## Be4B (ceramic, contains BeO and BeB2 impurities and some porosity)
Lab-measured results
shear modulus: 135 GPa

## FeS2 (pyrite)
Lab-measured results
shear modulus: 125.8 GPa

## Ag
Lab-measured results
shear modulus: 25 GPa

## Au (polycrystal, wire)
Lab-measured results
shear modulus: 27.6 GPa

## LiH (polycrystal, 7Li isotope, 298 K)
Lab-measured results
shear modulus: 35.6 GPa

## WC
Lab-measured results
shear modulus: 300 GPa

## Ti2AlN (211 MAX phase)
Lab-measured results
shear modulus: 112 GPa

## MgSiO3 (perovskite, VRH aggregate from single-crystal moduli, 298 K)
Lab-measured results
shear modulus: 184.2 GPa